Tl2Ba2Ca4Cu5O14 (I4/mmm) by measurement -> unit cell a = 3.85 Å, c = 48.2 Å
(LaS)1.20CrS2 (misfit layer, common to both subcells) by measurement -> unit cell a = 5.94 Å
Zr(Al0.25Co0.75)2 (P63/mmc, C14) by measurement -> unit cell a = 5.025 Å, c = 8.109 Å
Er(NO3)3(H2O)3 by measurement -> unit cell a = 6.961 Å, b = 7.286 Å, c = 10.955 Å
Ni2MnGa (Fm-3m, polycrystal, L21, 298 K) by measurement -> unit cell a = 5.796 Å
Fe (γ, fcc, 1184 K) by measurement -> unit cell a = 3.64 Å
Ag2F (P-3m1, CdI2 type) by measurement -> unit cell a = 3 Å, c = 5.73 Å
Mg(OH)Cl (R-3m, CdCl2 type) by measurement -> unit cell a = 3.36 Å, c = 17.3 Å
Ti0.125Tc0.875 (I-43m, χ (αMn type), as-cast) by measurement -> unit cell a = 9.579 Å
CePt4Ge12 (Im-3, filled skutterudite) by measurement -> unit cell a = 8.61 Å
NbGa3 by measurement -> unit cell a = 3.79 Å
W5Ge3 (I4/mcm, D8m W5Si3-type, high-pressure synthesised phase) by measurement -> unit cell a = 9.81 Å, c = 4.92 Å